{"formula": "ZnF2 (tetragonal)", "source": "measured", "unit cell": "a = 4.703 Å, c = 3.133 Å"}
{"formula": "Sb2O5(H2O)3.55 (powder, crystalline antimonic acid (cubic), dried at room temperature)", "source": "measured", "unit cell": "a = 10.338 Å"}